Values from experiment

formula & method & unit cell \\
\hline
Ag3SbS3 (R3c, pyrargyrite, 299 K) & experiment & a = 11.05 Å, c = 8.72 Å \\